Values from experiment

CdSe (at 589 nm) by measurement -> refractive index 2.65
LiAlSi2O6 (at 589 nm, spodumene, greatest principal value) by measurement -> refractive index 1.681
SiO (amorphous, at 488 nm, 298 K) by measurement -> refractive index 2
CaMg2Cl6(H2O)12 (at 589 nm, tachyhydrite, along c, 298 K) by measurement -> refractive index 1.512
K2Fe(SO4)2(H2O)6 (at 589 nm, monoclinic, middle principal value) by measurement -> refractive index 1.482
Sb2S3 (Pnma, at 760 nm, stibnite, least principal value) by measurement -> refractive index 3.194
KBr (at 7000 nm) by measurement -> refractive index 1.53
Cu(UO2)2(SO4)2(OH)2(H2O)6 (at 589 nm, johannite, Colorado specimen, middle principal value) by measurement -> refractive index 1.597
TeO2 (at 630 nm, tetragonal) by measurement -> refractive index 2.3
NiSO4(H2O)6 (at 589 nm, α, along c) by measurement -> refractive index 1.4873
Sr2SiO4 (Pnma, at 589 nm, orthorhombic, greatest principal value) by measurement -> refractive index 1.756
Nd2O3 (film, at 2000 nm, coating material, approximate wavelength (near infrared)) by measurement -> refractive index 1.95
NH4H2PO4 (at 400 nm, in air, in the basal plane) by measurement -> refractive index 1.54
CoSi2 (Fm-3m, film, at 517 nm, fluorite, epitaxial MBE film) by measurement -> refractive index 3.566
Si (at 400 nm) by measurement -> refractive index 5.587
CuSO4(H2O)5 (at 589 nm, chalcanthite, middle principal value) by measurement -> refractive index 1.539